Reported measurements

| compound | band gap [eV], lab-measured |
|---|---|
| ZnO (bulk value) | 3.37 |
| InP (p-type, 300 K) | 1.34 |
| Si (Fd-3m, diamond, intrinsic, 300 K) | 1.11 |
| Al0.4Ga0.6As | 1.9 |
| HgGa2Se4 (I-4, thiogallate, indirect, optical, 300 K) | 1.79 |
| SrTiO3 (cubic perovskite, indirect) | 3.25 |
| Fe2TiO4 | 2.2 |
| CuGaS2 (approximate) | 2.5 |
| GaAs0.6P0.4 (direct) | 1.8 |
| Tb4GaSbS9 (orthorhombic) | 2.44 |
| In0.52Al0.48As (film, lattice-matched to InP, absorption edge and photoluminescence) | 1.45 |
| SmB66 (thermal gap from thermoelectric power, thermoelectric power vs temperature) | 0.63 |
| CuInSe2 (I-42d, film, chalcopyrite, free-exciton line plus calculated 7.6 meV exciton binding energy; epitaxial on GaAs(001), photoluminescence, 2 K) | 1.05 |
| ZnS (host of activated phosphor) | 3.7 |
| Ga0.468In0.532As (film, direct, lattice matched to InP, 0 K value, 0 K) | 0.8 |
| GaP (F-43m, zincblende, indirect) | 2.4 |
| Si (indirect) | 1.11 |
| TiO2 (tetragonal, along c, 0 K) | 3.03 |
| MoSi2N4 (monolayer, CVD-grown) | 1.94 |
| Bi2O3 (P21/c, bismite) | 2.8 |
| GaAs (approximate, from absorption onset) | 1.4 |
| Ag2HgSnS4 (orthorhombic, 298 K) | 1.38 |
| CdS (hexagonal, n-type) | 2.42 |
| CdS (P63mc, greenockite) | 2.6 |
| Ga2O3 (C2/m, β, XPS O 1s energy loss) | 4.54 |
| Cs3Cu2I5 (Pnma) | 3.8 |
| MnO (manganosite) | 3.6 |
| ZnSe (10 K) | 2.83 |
| In2O3 | 2.89 |
| InP (zincblende, direct, 300 K) | 1.34 |
| SiC (F-43m, 3C, low temperature (5 K or below), exciton gap plus exciton binding energy) | 2.4 |
| Si0.15Ge0.85 (Fd-3m, diamond, approximate value) | 0.92 |